| composition | heat of fusion [kJ/mol], measured |
|---|---|
| Bi2Se3 | 86.6 |
| InCl | 13 |
| Rn | 3.247 |
| Ca2MgSi2O7 (åkermanite) | 123.6 |
| Mg3Al2Si3O12 (metastable congruent melting) | 243 |
| Na | 2.602 |
| K2CO3 | 27.588 |
| Ca2MgSi2O7 | 123.9 |